Reported measurements

formula & method & Frenkel pair formation energy [eV] \\
\hline
Cu (neutron irradiated, for Cu) & experiment & 4.1 \\
CaF2 (anion Frenkel pair formation enthalpy, for F, 870 to 1100 K) & experiment & 3 \\
CaF2 (anion Frenkel pair formation enthalpy, for F, 300 to 1200 K) & experiment & 2.74 \\
NaClO3 (for Na) & experiment & 1.98 \\
SrCl2 (Fm-3m, fluorite, anion Frenkel pair enthalpy, for Cl) & experiment & 1.7 \\
CaF2 (Fm-3m, fluorite) & experiment & 2.8 \\
AgBr (for Ag) & experiment & 1.163 \\
AgCl (Fm-3m, rock salt, for Ag) & experiment & 1.45 \\
UO2 (Fm-3m, fluorite, for O) & experiment & 3 \\
CaF2 (anion Frenkel pair, for F) & experiment & 2.8 \\
AgBr (for Ag) & experiment & 1.12 \\
CaF2 (anion Frenkel formation enthalpy, for F, 500 to 1000 K) & experiment & 2.71 \\
AgI (β) & experiment & 0.7003 \\